Laboratory data

- Li2SiO3: heat of fusion (measured) 30.17 kJ/mol
- Sn: heat of fusion (measured) 7.03 kJ/mol
- Li2TiO3 (β, 1820 K): heat of fusion (measured) 110.2 kJ/mol
- Co: heat of fusion (measured) 15 kJ/mol
- ZnTe: heat of fusion (measured) 63 kJ/mol
- CaMg(SiO3)2: heat of fusion (measured) 128 kJ/mol
- Pd (Fm-3m, fcc): heat of fusion (measured) 16.71 kJ/mol
- Mn5Si3 (hexagonal): heat of fusion (measured) 173.2 kJ/mol
- Ni (fcc): heat of fusion (measured) 17.48 kJ/mol
- PbO: heat of fusion (measured) 25.5 kJ/mol
- Nb2O5: heat of fusion (measured) 104 kJ/mol
- BeI2: heat of fusion (measured) 18.8 kJ/mol
- Cd: heat of fusion (measured) 6.192 kJ/mol
- Sr: heat of fusion (measured) 8.2 kJ/mol
- Na2O (γ-cubic): heat of fusion (measured) 41.84 kJ/mol
- K2CrO4: heat of fusion (measured) 28.95 kJ/mol